Q: What Vickers hardness has been measured for Ca3Al2(SiO4)3 (grossular)?
A: 1194 kgf/mm².

Task: give the experimental result for SiO (film, about 6 microns thick, varies with thickness and evaporation pressure).
Answer: Vickers hardness 300 kgf/mm²

Q: What Vickers hardness has been measured for Pt (99.99%, vacuum annealed 3 h at 1300 C, 293 K)?
A: 56 kgf/mm².

Task: give the experimental result for Mo0.973Hf0.027 (77 K).
Answer: Vickers hardness 437 kgf/mm²

Q: What Vickers hardness has been measured for Pu2Ge3 (P6/mmm, pseudo AlB2 type)?
A: 405 kgf/mm².

Task: give the experimental result for W2B5.
Answer: Vickers hardness 2663 kgf/mm²

Task: give the experimental result for Mo0.417W0.583 (186 K).
Answer: Vickers hardness 414 kgf/mm²

Q: What Vickers hardness has been measured for Al2O3 (ceramic, hot pressed)?
A: 2500 kgf/mm².

Q: What Vickers hardness has been measured for Pt (99.99% pure, vacuum annealed 3 h at 1300 C, 293 K)?
A: 56 kgf/mm².

Q: What Vickers hardness has been measured for ZnS (sphalerite, natural mineral, mean of reported values)?
A: 199 kgf/mm².

Q: What Vickers hardness has been measured for Al2O3 (ceramic, purity above 99.5%)?
A: 1900 kgf/mm².

Task: give the experimental result for CrN (film, 2 um vacuum arc coating on steel).
Answer: Vickers hardness 2000 kgf/mm²

Q: What Vickers hardness has been measured for Mo2B?
A: 2500 kgf/mm².

Q: What Vickers hardness has been measured for Er (polycrystal, as cast, 298 K)?
A: 60 kgf/mm².

Task: give the experimental result for Ti0.875Nb0.1Rh0.025 (as-cast, 10 kg load).
Answer: Vickers hardness 256 kgf/mm²

Q: What Vickers hardness has been measured for TaC?
A: 1519 kgf/mm².

Task: give the experimental result for BN (F-43m, ceramic, cubic, HV1, mean value).
Answer: Vickers hardness 4000 kgf/mm²

Task: give the experimental result for TaN.
Answer: Vickers hardness 1220 kgf/mm²

Q: What Vickers hardness has been measured for W (Im-3m, bcc, 300 g load)?
A: 367 kgf/mm².

Q: What Vickers hardness has been measured for HfW2 (Fd-3m, Cu2Mg type, HV 10)?
A: 970 kgf/mm².

Task: give the experimental result for Ni (polycrystal, electrolytic, cold rolled then annealed at 550 C, 298 K).
Answer: Vickers hardness 70 kgf/mm²

Task: give the experimental result for GeSe4 (amorphous).
Answer: Vickers hardness 147 kgf/mm²

Q: What Vickers hardness has been measured for Er (298 K)?
A: 120 kgf/mm².

Q: What Vickers hardness has been measured for Yb (fcc, 298 K)?
A: 21 kgf/mm².